Q: What elastic constant C12 has been measured for Ca (Fm-3m, α (Cu type, fcc))?
A: 16 GPa.

Q: What elastic constant C12 has been measured for CdTe (293 K)?
A: 37.4 GPa.

Task: give the experimental result for InSb (F-43m, zinc blende, 300 K).
Answer: elastic constant C12 35.31 GPa

Q: What elastic constant C12 has been measured for Ta (298 K)?
A: 157.4 GPa.

Task: give the experimental result for Te (trigonal, 293 K).
Answer: elastic constant C12 9 GPa

Task: give the experimental result for Ni (demagnetised, 298 K).
Answer: elastic constant C12 160 GPa

Task: give the experimental result for KAl0.545Cr0.455(SO4)2(H2O)12 (298 K).
Answer: elastic constant C12 10 GPa

Task: give the experimental result for Ca3Cr2Si3O12 (Ia-3d, uvarovite, garnet, 298 K).
Answer: elastic constant C12 91 GPa